Te (effective value at T near half the Debye temperature, calorimetric) was studied experimentally, and its Debye temperature equals 130 K.
As measured, Na (resistivity) is found to have a Debye temperature of 202 K.
La1.85Ca0.15CuO4 (calorimetric) was studied experimentally, and its Debye temperature equals 390 K.
As measured, Hg (solid, calorimetric) is found to have a Debye temperature of 70 K.
Au (calorimetric) was studied experimentally, and its Debye temperature equals 165 K.
As measured, Ta (mostly from very low temperature heat capacity, calorimetric) is found to have a Debye temperature of 240 K.
As measured, InAs is found to have a Debye temperature of 251 K.
As measured, KBr (low-temperature limit, near 0 K, calorimetric) is found to have a Debye temperature of 174 K.
As measured, SiC (F-43m, 3C, quoted as acoustic-phonon Debye temperature, approximate) is found to have a Debye temperature of 1200 K.
Sb (calorimetric) was studied experimentally, and its Debye temperature equals 204 K.
B4C (calorimetric) was studied experimentally, and its Debye temperature equals 1370 K.
Ba8Ag3.4Ge41.5 (calorimetric) was studied experimentally, and its Debye temperature equals 214 K.
Sb (elastic) was studied experimentally, and its Debye temperature equals 187 K.
MnO (elastic, 500 K) was studied experimentally, and its Debye temperature equals 519 K.
K (measured at about half the Debye temperature) was studied experimentally, and its Debye temperature equals 91 K.
As measured, FeO (Fm-3m, rock salt, nonstoichiometric Fe(1-x)O, elastic, 298 K) is found to have a Debye temperature of 494 K.
KCl (from low-temperature T^3 dependence, calorimetric) was studied experimentally, and its Debye temperature equals 231 K.
Ti0.2Ta0.8S2 (from T^3 term, counting one atom per formula unit, calorimetric) was studied experimentally, and its Debye temperature equals 161 K.
As measured, Li (at T about half the Debye temperature, calorimetric) is found to have a Debye temperature of 430 K.
K (resistivity corrected to constant density, from data between one third of the Debye temperature and the Debye temperature, resistivity) was studied experimentally, and its Debye temperature equals 110 K.
As measured, ZnS (cubic) is found to have a Debye temperature of 330 K.
Al (Debye fit to specific heat over the temperature range, calorimetric, 19 to 773 K) was studied experimentally, and its Debye temperature equals 398 K.
B (298 K) was studied experimentally, and its Debye temperature equals 1362 K.
Mg1.4Fe0.6SiO4 (Fd-3m, spinel (γ), mean over 350-700 K, from heat capacity, calorimetric, 350 to 700 K) was studied experimentally, and its Debye temperature equals 926 K.
As measured, Tl (fit of Debye model to heat capacity, calorimetric) is found to have a Debye temperature of 96 K.
V2O3 was studied experimentally, and its Debye temperature equals 580 K.
As measured, Rh0.38Cu0.62 (calorimetric) is found to have a Debye temperature of 324 K.
Pt (from the -2 moment of the phonon spectrum (Debye-Waller type)) was studied experimentally, and its Debye temperature equals 231 K.
V (cubic, elastic, 0 K) was studied experimentally, and its Debye temperature equals 399.19 K.
As measured, Tb (calorimetric) is found to have a Debye temperature of 158 K.
C (diamond, 0 K) was studied experimentally, and its Debye temperature equals 2240 K.
As measured, Te (hexagonal, low-temperature value) is found to have a Debye temperature of 139 K.